Experimental results

MnAl (L1_0, uniaxial constant Ku, 298 K) | measured | magnetic anisotropy constant 1.7 MJ/m³
Gd0.8Er2.2Fe4.5Ga0.5O12 (film, garnet, uniaxial Ku, not cubic K1, epitaxial (111) film, 298 K) | measured | magnetic anisotropy constant 0.00092 MJ/m³
Co (P63/mmc, hcp, 298 K) | measured | magnetic anisotropy constant 0.41 MJ/m³
YFe11Ti (I4/mmm, ThMn12 type, K1, 298 K) | measured | magnetic anisotropy constant 0.89 MJ/m³
Tb3Fe5O12 (Ia-3d, garnet, 80 K) | measured | magnetic anisotropy constant -0.076 MJ/m³
Co (uniaxial Ku1, 97 K) | measured | magnetic anisotropy constant 0.79 MJ/m³
Fe7Se8 (NiAs type) | measured | magnetic anisotropy constant 0.25 MJ/m³
MgFe2O4 (cubic, K1, 298 K) | measured | magnetic anisotropy constant -0.00375 MJ/m³
Sr2FeMoO6 (298 K) | measured | magnetic anisotropy constant 0.028 MJ/m³
NiFe2O4 (K1, cubic) | measured | magnetic anisotropy constant -0.0065 MJ/m³
Yb3Fe5O12 (Ia-3d, garnet, K1, 80 K) | measured | magnetic anisotropy constant -0.0039 MJ/m³
Fe0.1Co0.1Ni0.8 (653 K) | measured | magnetic anisotropy constant -0.0002 MJ/m³
GdCo4B (K1, 225 K) | measured | magnetic anisotropy constant 0.5 MJ/m³
NdFe11TiN1.5 (I4/mmm, ThMn12 type, 298 K) | measured | magnetic anisotropy constant 4.7 MJ/m³
Sm3Fe5O12 (Ia-3d, garnet, 300 K) | measured | magnetic anisotropy constant -0.0025 MJ/m³
Co17Y2 (298 K) | measured | magnetic anisotropy constant -0.34 MJ/m³